Laboratory data

When U is measured, the shear modulus is 71 GPa.
Researchers measured MnF2 (P42/mnm, rutile, Hill average of single-crystal constants, 293 K) and found that its shear modulus is 29.99 GPa.
Researchers measured Mg (polycrystal, hcp) and found that its shear modulus is 17.4 GPa.
When SrMoO4 is measured, the shear modulus is 33 GPa.
When Ti55C45 (polycrystal, hot-pressed, 208 nm grain size) is measured, the shear modulus is 184 GPa.
Researchers measured Ti and found that its shear modulus is 41 GPa.
When MgO is measured, the shear modulus is 130 GPa.
Researchers measured Ta (fiber) and found that its shear modulus is 68.9 GPa.